compound, source, Vickers hardness [kgf/mm²]
"ZrC (Fm-3m, NaCl type)", experimental, 2890
"SiC (ceramic, commercial sintered ceramic, density 3.1 g/cm3)", experimental, 2600